Measured properties

formula	refractive index (experimental)
FeO(OH) (at 589 nm, lepidocrocite, greatest principal value)	2.51
PbF2 (at 2000 nm, cubic)	1.73
K2S2O6 (at 486 nm, along c)	1.5239
Ca2SiO4 (P21/c, at 589 nm, β (larnite), monoclinic, least principal value)	1.717
TiO2 (Pbca, at 491.6 nm, brookite, middle principal value)	2.677
SiC (at 600 nm, 4H)	2.64
Mg5(SiO4)2(OH)2 (P21/c, at 589 nm, hydroxyl-chondrodite, least principal value)	1.63
ZnO (at 600 nm, hexagonal, 6mm, in the basal plane)	1.999
InP (at 488 nm)	3.851
Zn2AsO4OH (Pnnm, at 589 nm, adamite, natural mineral, varies with composition, least principal value)	1.722
CaAl2Si2O8 (at 589 nm, svyatoslavite, greatest principal value)	1.581
Li2CO3 (C2/c, at 589 nm, monoclinic, middle principal value)	1.567
Ba2TiSi2O8 (P4bm, at 589 nm, fresnoite, along c)	1.765
BaF2 (nominal value for 0.25-13 um passband)	1.4
LiNb0.03Ta0.97O3 (at 589.3 nm, along c, 293 K)	2.1933
NaHSO4 (at 589 nm, middle principal value)	1.46
Na2H2P2O7 (at 589 nm, anisotropic crystal)	1.51
CaS5(CaS2O3)(Ca(OH)2)6(H2O)20 (P21/c, at 589 nm, bazhenovite, least principal value)	1.595
(NH4)2SnCl6 (at 589 nm)	1.69
As2S3 (amorphous, glass)	2.4
K3Cu3AlO2(SO4)4 (at 589 nm, greatest principal value)	1.641
NaGdF4 (P-6, hexagonal, in the basal plane)	1.483
KAlSi3O8 (at 670 nm, sanidine, least principal value)	1.5175
YPO4 (I41/amd, at 589 nm, xenotime, natural mineral, in the basal plane)	1.721